Laboratory data

Experiments find that FeS (troilite, 298.15 K) has a heat capacity of 50.517 J/(mol K).
Experiments find that C (graphite, 300 K) has a heat capacity of 9.05 J/(mol K).